Measured properties

Researchers measured Ca3(PO4)2 (P21/c, α-TCP, theoretical density from cell) and found that its density is 2.9 g/cm³.

Researchers measured Pd0.3Rh0.7Te2 (Pa-3, polycrystal, pyrite, prepared at 60 kbar, 1000 C) and found that its density is 8.7 g/cm³.

Researchers measured W (drawn wire fibre) and found that its density is 19 g/cm³.

Researchers measured CsBr (Pm-3m) and found that its density is 4.5 g/cm³.

When Al2O3 is measured, the density is 4 g/cm³.

Researchers measured Na (specific gravity relative to water, 293 K) and found that its density is 0.97 g/cm³.

When Na4Sn2S6(H2O)14 (triclinic, directly measured) is measured, the density is 2 g/cm³.

Researchers measured Cd (hexagonal, 300 K) and found that its density is 8.7 g/cm³.

Researchers measured Ni(H2PO2)2(H2O)6 (293 K) and found that its density is 1.8 g/cm³.

When Ag is measured, the density is 10 g/cm³.

Researchers measured SiO2 (low quartz, 295 K) and found that its density is 2.7 g/cm³.

Researchers measured CaMg(CO3)2 (R-3, dolomite, printed as specific gravity) and found that its density is 2.9 g/cm³.